Measured properties

Experiment gives Ge (diamond, k = 0) a zone-centre TO phonon of 300 cm⁻¹.
Experiment gives TlCl a zone-centre TO phonon of 63 cm⁻¹.
Experiment gives InN (P63mc, film, wurtzite, E1, textured film on ceramic) a zone-centre TO phonon of 485 cm⁻¹.
Experiment gives AgBr a zone-centre TO phonon of 80 cm⁻¹.
Experiment gives InN (P63mc, wurtzite, A1, 300 K) a zone-centre TO phonon of 449 cm⁻¹.
Experiments find that TlCl has a zone-centre TO phonon of 63 cm⁻¹.
Experiment gives InAs (F-43m, zincblende) a zone-centre TO phonon of 220 cm⁻¹.
Experiment gives GaN (P63mc, wurtzite, A1, low temperature) a zone-centre TO phonon of 534 cm⁻¹.
Experiment gives CdS0.77Se0.23 (A1, upper of two modes, along c) a zone-centre TO phonon of 240 cm⁻¹.
Experiment gives BAs (F-43m, zincblende, 11B-dominated mode in natural-isotope BAs, no LO-TO splitting observed) a zone-centre TO phonon of 704 cm⁻¹.
Experiments find that GaP has a zone-centre TO phonon of 365 cm⁻¹.
Experiments find that NaI has a zone-centre TO phonon of 117 cm⁻¹.
Experiment gives Si (300 K) a zone-centre TO phonon of 518 cm⁻¹.
Experiment gives Ge (Fd-3m, diamond, degenerate with LO) a zone-centre TO phonon of 300 cm⁻¹.
Experiments find that Hg0.91Mn0.09Te (192 K) has a zone-centre TO phonon of 118 cm⁻¹.
Experiment gives C (film, diamond, microcrystalline coating on tungsten carbide substrate, peak may be stress-shifted) a zone-centre TO phonon of 1340 cm⁻¹.